SrGe2O3S2 has a 3.73 eV gap.

Another example is Cu2MnGeS4, with a gap of 2.21 eV.